Measured properties

According to lab measurements, SbSI (ferroelectric, 274.45 K) has a unit cell of a = 8.53 Å, b = 10.14 Å, c = 4.1 Å.

In the laboratory, Co2Ta9S6 (P-62m, doubled c axis cell, Z = 2) shows a unit cell of a = 10.244 Å, c = 6.574 Å.

According to lab measurements, CaCO3 (powder, aragonite, precipitated at 80 C, no additive) has a unit cell of a = 4.96 Å, b = 7.972 Å, c = 5.75 Å.

According to lab measurements, Sm(PO3)3 (orthorhombic) has a unit cell of a = 11.089 Å, b = 8.487 Å, c = 7.237 Å.

According to lab measurements, YBa2Cu3O7 (orthorhombic) has a unit cell of a = 3.822 Å, b = 3.891 Å, c = 11.677 Å.

In the laboratory, UAl8Fe4 (I4/mmm, ThMn12 type) shows a unit cell of c = 5.039 Å.

According to lab measurements, Y0.5Eu0.5SrBaCu3O6.94 (polycrystal, orthorhombic perovskite, argon-heated then oxygen-annealed) has a unit cell of a = 3.8 Å, b = 3.86 Å, c = 11.59 Å.

In the laboratory, Mg0.27Zn0.73O (P63mc, film, wurtzite, coherently strained to ZnO substrate, 298 K) shows a unit cell of a = 3.25 Å.

In the laboratory, Te (hexagonal) shows a unit cell of a = 4.45 Å, c = 5.9 Å.

According to lab measurements, Se1.1S6.9 (gamma-sulfur type, monoclinic, approximate composition) has a unit cell of a = 8.34 Å, b = 13.11 Å, c = 9.3 Å.

According to lab measurements, ZnMn3C (Pm-3m, cubic antiperovskite) has a unit cell of a = 3.925 Å.

According to lab measurements, ZnO (film, hexagonal, chemical bath deposited at 65 C) has a unit cell of a = 3.249 Å, c = 5.205 Å.

According to lab measurements, Sr10(PO4)6Cl2 (apatite) has a unit cell of c = 7.184 Å.

According to lab measurements, LiAlO2 (I41/amd, δ) has a unit cell of a = 3.887 Å, c = 8.3 Å.

In the laboratory, GdTc2 (P63/mmc, MgZn2 type (C14)) shows a unit cell of a = 5.397 Å, c = 8.883 Å.

According to lab measurements, Ce0.5Y0.5PdAl (P-62m, ZrNiAl type, phase 1 of two coexisting isostructural phases, nominal composition, low-temperature setup, 298 K) has a unit cell of a = 7.209 Å, c = 4.068 Å.

According to lab measurements, Bi13Ca2GaTi11O45 has a unit cell of a = 5.409 Å, b = 5.428 Å, c = 40.995 Å.

In the laboratory, KH2PO4 (I-42d, tetragonal, room-temperature form, 298 K) shows a unit cell of a = 7.45 Å, c = 6.98 Å.

According to lab measurements, Mn (film, body-centered tetragonal, epitaxial on Fe(001), in-plane set by substrate) has a unit cell of a = 2.87 Å.

In the laboratory, Zn0.5Fe1.5SnS4 shows a unit cell of a = 10.34 Å.

According to lab measurements, V3Ge (Pm-3n, beta-W type (A15)) has a unit cell of a = 4.769 Å.

In the laboratory, (SnSe)3.45VSe2 (film, VSe2 sublattice of misfit layer compound) shows a unit cell of a = 3.463 Å.

In the laboratory, FeSe (P4/nmm, anti-B10 (anti-PbO type), tetragonal, FeSex, x between 0.8 and 1.0) shows a unit cell of a = 3.77 Å, c = 5.52 Å.

According to lab measurements, ZrNi (CrB type) has a unit cell of a = 3.258 Å, b = 9.941 Å, c = 4.094 Å.